[experimental] Mg2Al4Si5O18 (cordierite, 298 K): breakdown field = 0.1 MV/cm
[experimental] Ta2O5 (film, reactively sputtered film): breakdown field = 1 MV/cm